Measured properties

Cr | measured | heat of fusion 19 kJ/mol
KBr | measured | heat of fusion 26 kJ/mol